According to lab measurements, Cu (fcc) has a stacking-fault energy of 0.041 J/m².
In the laboratory, Co (Fm-3m, fcc (α), 773 K) shows a stacking-fault energy of 0.0135 J/m².
According to lab measurements, Ni0.601Co0.399 (intrinsic fault, 298 K) has a stacking-fault energy of 0.09 J/m².
According to lab measurements, Mg (P63/mmc, hcp, basal plane) has a stacking-fault energy of 0.078 J/m².